CdAg is metallic, so its band gap is 0 eV.

What is the band gap of EuCdGeS4? It is 2.5 eV.

The accepted value for the band gap of Cu2CdSiS4 is about 2.45 eV.

Take the band gap of CdSe0.4Te0.6 to be 1.4 eV.